In (A6) by measurement -> unit cell a = 4.598 Å, c = 4.947 Å
NbTe4 (P4/mcc, subcell of superstructure) by measurement -> unit cell a = 6.499 Å, c = 6.837 Å
Xe (Fm-3m, fcc (Cu type), solid below -111.76 C) by measurement -> unit cell a = 6.35 Å
Be5Pd by measurement -> unit cell a = 5.99 Å
ZrC (face-centred cubic) by measurement -> unit cell a = 4.698 Å
TlSn2F5 (monoclinic) by measurement -> unit cell a = 10.247 Å, b = 4.263 Å, c = 7.404 Å
(AsS3)8(Cu0.12Zn0.12Hg0.76)12Tl0.96 (I-43m, galkhaite) by measurement -> unit cell a = 10.379 Å
NiP2 (Pa-3, pyrite, 298 K) by measurement -> unit cell a = 5.483 Å
AuPb2BiTe2S3 (buckhornite, orthorhombic) by measurement -> unit cell b = 12.308 Å
GaSb2S3Se (monoclinic) by measurement -> unit cell a = 19.62 Å, b = 7.89 Å, c = 4.19 Å
Fe2SiO4 (olivine) by measurement -> unit cell a = 4.826 Å, b = 10.478 Å, c = 6.089 Å
K2Cu(CO3)2 by measurement -> unit cell a = 11.425 Å, b = 17.658 Å, c = 6.154 Å
RbTi2B(PO4)4(H2O) (tetragonal) by measurement -> unit cell a = 6.312 Å, c = 16.414 Å
NbC0.70 (δ (fcc carbide)) by measurement -> unit cell a = 4.431 Å
MgAl2O4 (film, cubic) by measurement -> unit cell a = 8.08 Å
GdFe0.75Mo0.25O3 (orthorhombic) by measurement -> unit cell a = 5.373 Å, b = 5.647 Å, c = 7.709 Å
Pb2As2S5 (dufrenoysite, monoclinic cell) by measurement -> unit cell a = 8.38 Å, b = 25.61 Å, c = 7.89 Å
Co2MnSn (Fm-3m, Cu2MnAl type) by measurement -> unit cell a = 6.003 Å
Fe2O3 (P4132, γ (maghemite)) by measurement -> unit cell a = 8.336 Å
SiO2 (tridymite I, hexagonal) by measurement -> unit cell a = 5.03 Å, c = 8.22 Å
NaAlSi3O8 (low albite, triclinic, C-1 setting, 300 K) by measurement -> unit cell a = 8.14 Å, b = 12.79 Å, c = 7.16 Å
Bi2Mn4O10 by measurement -> unit cell a = 7.47 Å
Cu2Te (P6/mmm) by measurement -> unit cell a = 4.24 Å, c = 7.27 Å
ZrS2 (octahedral) by measurement -> unit cell a = 3.662 Å, c = 5.813 Å
Cu2CdGeSe4 (β, orthorhombic) by measurement -> unit cell b = 6.875 Å
Cu2SnTe3 by measurement -> unit cell a = 6.04 Å
Mn3Al10 by measurement -> unit cell a = 7.543 Å, c = 7.898 Å
Nd5Fe2B6 (R-3m, 298 K) by measurement -> unit cell c = 24.272 Å
Mg5(CO3)4(OH)2(H2O)4 (hydromagnesite) by measurement -> unit cell a = 10.11 Å, b = 8.97 Å, c = 8.38 Å
Nb2AlC (P63/mmc) by measurement -> unit cell a = 3.1 Å, c = 13.8 Å
CdS (P63mc, wurtzite) by measurement -> unit cell a = 4.16 Å, c = 6.756 Å
BaWO4 (I41/a, H0_4 type, tetragonal) by measurement -> unit cell a = 5.6 Å, c = 12.639 Å